For PdSbTe, the bandgap is zero.

Cd(InTe2)2 (E_g = 1.15 eV) is a semiconductor.